- MgAl2.84Fe0.16O(OH)(SiO4)2 (yoderite, subcell; true supercell is a x 6b x 2c): monoclinic angle β (measured) 105 °
- Zr0.2Fe0.8V1.2Mo0.8O7 (ceramic, monoclinic, 298 K): monoclinic angle β (measured) 113 °
- Ag2In2GeSe6 (monoclinic): monoclinic angle β (measured) 110 °
- FeO(OH) (akaganeite, I2/m setting): monoclinic angle β (measured) 90 °